[experimental] CdSe (at 589 nm): refractive index = 2.6
[experimental] Ca4Al2O6(SO4)(H2O)12 (at 589 nm, monosulphate 12-hydrate, hexagonal, along c): refractive index = 1.5
[experimental] BaTiO3 (uniaxial, in the basal plane): refractive index = 2.4
[experimental] Mg3(PO4)2 (at 589 nm, farringtonite, least principal value): refractive index = 1.5
[experimental] Al2O3 (at 1064 nm, sapphire, 298 K): refractive index = 1.8
[experimental] H2O (ice, typical value, along c): refractive index = 1.3
[experimental] Pb5Cu4Cl10(OH)8(H2O)2 (at 589 nm, pseudoboleite, along c): refractive index = 2
[experimental] CdS (at 5300 nm, hexagonal, along c): refractive index = 2.3
[experimental] Cs2Cr2O7 (at 589 nm, triclinic, single value): refractive index = 1.9
[experimental] C (Fd-3m, at 656.3 nm, diamond, natural type IIa): refractive index = 2.4
[experimental] GaAs (at 1100 nm, 300 K): refractive index = 3.5
[experimental] CoSO4(H2O)4 (at 589 nm, aplowite, greatest principal value): refractive index = 1.5
[experimental] Cu (film, at 2500 nm, indicative, varies with preparation): refractive index = 1.3
[experimental] LiKSO4 (least principal value, 298 K): refractive index = 1.5
[experimental] CaVO(Si4O10)(H2O)4 (at 589 nm, pentagonite, least principal value): refractive index = 1.5
[experimental] TiO2 (I41/amd, at 589 nm, anatase, in the basal plane): refractive index = 2.5
[experimental] PtCl2Br2 (at 589 nm): refractive index = 2.1
[experimental] Mg5F2Si2O8 (at 589 nm, greatest principal value): refractive index = 1.6
[experimental] CaAl2O4 (at 589 nm, greatest principal value): refractive index = 1.7
[experimental] LiAl5O8 (at 589 nm, spinel, isotropic): refractive index = 1.7
[experimental] BaTi(SiO3)3 (at 589 nm, middle principal value): refractive index = 1.8
[experimental] Mn3(AsO4)(OH)3(H2O) (at 589 nm, hemafibrite, least principal value): refractive index = 1.9
[experimental] MgAl2O4 (mean index): refractive index = 1.7
[experimental] Rb2Fe(SO4)2(H2O)6 (at 687 nm, least principal value): refractive index = 1.5